Mg2Er (P63/mmc, MgZn2 type) by measurement -> unit cell a = 6 Å
TiCo (cubic) by measurement -> unit cell a = 2.99 Å
Cu0.5Ni1.5SnS4 (cubic) by measurement -> unit cell a = 10.3 Å
(NH4)2Mo2O7 (triclinic) by measurement -> unit cell a = 7.94 Å, b = 7.3 Å, c = 7.23 Å
Sr2HoSbO6 (tetragonal) by measurement -> unit cell a = 8.24 Å, c = 8.22 Å
Cu2MnGeSe4 (orthorhombic) by measurement -> unit cell c = 6.57 Å
GaPO4 (powder) by measurement -> unit cell a = 4.92 Å
NiCr2O4 (distorted spinel) by measurement -> unit cell a = 8.25 Å, c = 8.45 Å
Pb2NiWO6 (powder, tetragonal perovskite, synthesised at high pressure, 173 K) by measurement -> unit cell a = 8.01 Å, c = 7.92 Å
LiAlSi2O6 (γ-spodumene (high-quartz structure)) by measurement -> unit cell a = 5.22 Å, c = 5.46 Å
PtS2 (P-3m1, CdI2 type (C6)) by measurement -> unit cell a = 3.54 Å, c = 5.02 Å
Sr(Cr0.5Nb0.5)O3 by measurement -> unit cell a = 3.94 Å
Mg7Gd (β' orthorhombic, precipitate in Mg alloy) by measurement -> unit cell a = 6.5 Å, b = 22.7 Å, c = 5.2 Å
LaAlO3 (rhombohedral perovskite, pseudocubic cell) by measurement -> unit cell a = 3.79 Å
RhSe (P63/mmc, NiAs type, 298 K) by measurement -> unit cell a = 3.64 Å, c = 5.49 Å
LiBH4 (P63mc, powder, 400 K) by measurement -> unit cell a = 4.27 Å, c = 6.92 Å
Ni10P3Sn5 (T3, Ni10P3Sn5 type, triclinic) by measurement -> unit cell a = 6.48 Å, b = 8.4 Å, c = 10.09 Å
FeSb2S4 (berthierite, 298 K) by measurement -> unit cell a = 11.44 Å, b = 14.12 Å, c = 3.76 Å
U2IrC2 (I4/mmm, filled MoSi2 type) by measurement -> unit cell a = 3.48 Å
Mg0.9881Ni0.0119O (Fm-3m, powder, rock salt (MgO type), high-surface-area powder, outgassed at 800 C, 293 K) by measurement -> unit cell a = 4.21 Å
Y3Ca4Na3(PO4)6F2 (P63/m, apatite) by measurement -> unit cell a = 9.34 Å
LaMnO3 (R-3c, polycrystal, trigonal R-3c) by measurement -> unit cell a = 5.54 Å, c = 13.37 Å
Ni3In (P63/mmc, Ni3Sn type) by measurement -> unit cell a = 5.32 Å
Na2Mn0.5Zr0.75Ti0.75Si2O8F (seidozerite, monoclinic) by measurement -> unit cell a = 18.3 Å, b = 5.53 Å, c = 7.1 Å